Experiment gives Li8AmO6 (R-3, Li8SnO6 type) a unit cell of a = 5.62 Å, c = 15.96 Å.
Experiments find that Li2Zn3(SeO3)4(H2O)2 has a unit cell of a = 8.12 Å, b = 9.14 Å, c = 7.94 Å.
Experiment gives Cs2CdGe3Se8 (orthorhombic, 150 K) a unit cell of a = 7.69 Å, b = 12.58 Å, c = 17.79 Å.
Experiment gives Fe6Sb6SO16 (versiliaite, natural mineral, contains some Zn and As) a unit cell of a = 8.49 Å, b = 8.33 Å, c = 11.94 Å.
Experiments find that Na2MnTiF7 (P3121, trigonal weberite) has a unit cell of a = 7.54 Å, c = 18.42 Å.
Experiments find that RbAu (Pm-3m, CsCl type) has a unit cell of a = 4.09 Å.
Experiment gives Na (Im-3m, bcc) a unit cell of a = 4.31 Å.
Experiments find that Na(UO2)(PO4)(H2O)4 (P4/nmm, sodium autunite) has a unit cell of a = 6.97 Å, c = 8.69 Å.